Reported measurements

Task: give the experimental result for Dy2Zr2O7 (Fm-3m, ceramic, fluorite, corrected for 2-5% porosity, 873 K).
Answer: thermal conductivity 1.4 W/(m K)

Q: What thermal conductivity has been measured for KY(WO4)2 (undoped, 298 K)?
A: 3.3 W/(m K).

Q: What thermal conductivity has been measured for UO2 (1089 K)?
A: 3.12 W/(m K).

Q: What thermal conductivity has been measured for S (polycrystal, 173.2 K)?
A: 0.39 W/(m K).

Task: give the experimental result for Si3N4.
Answer: thermal conductivity 100 W/(m K)

Q: What thermal conductivity has been measured for LiF (isotopically enriched, 50.1% 6Li, 80 K)?
A: 115 W/(m K).

Task: give the experimental result for Cu (473 K).
Answer: thermal conductivity 381 W/(m K)

Q: What thermal conductivity has been measured for UO2 (500 K)?
A: 6 W/(m K).